When BaTiO3 (not fully poled, 296 K) is measured, the spontaneous polarisation is 26 μC/cm². When Ni3B7O13I (boracite, 4 K) is measured, the spontaneous polarisation is 0.08 μC/cm². Researchers measured Ba0.75Bi8.32Ti7O27 (BiT-BBTi superlattice-structured layered perovskite, along a, 298 K) and found that its spontaneous polarisation is 52 μC/cm². When PbZr0.53Ti0.47O3 (film, rhombohedral, unpoled 1.5 um film, 50 Hz loop, normal to substrate) is measured, the spontaneous polarisation is 24 μC/cm². Researchers measured BaCoF4 (298 K) and found that its spontaneous polarisation is 8 μC/cm². When BaTiO3 (either room-temperature or maximum value) is measured, the spontaneous polarisation is 26 μC/cm². When CaMn7O12 is measured, the spontaneous polarisation is 0.29 μC/cm². Researchers measured LiNbO3 (R3c, ferroelectric, along c, 298 K) and found that its spontaneous polarisation is 70 μC/cm². Researchers measured LiNbO3 (trigonal, along c, 298 K) and found that its spontaneous polarisation is 71 μC/cm². Researchers measured BiFeO3 (approximate, printed as nearly 100; pseudocubic axes, along [111]) and found that its spontaneous polarisation is 100 μC/cm². When BaTiO3 (orthorhombic, orthorhombic polar axis a, along a, 273 K) is measured, the spontaneous polarisation is 31 μC/cm². When LiTaO3 (along c, 298 K) is measured, the spontaneous polarisation is 50 μC/cm².